| compound | melting point [K], measured |
|---|---|
| CaAg(PO3)3 (PbLi(PO3)3 type, incongruent) | 958 |
| AgGaTe2 (I-42d, chalcopyrite) | 990 |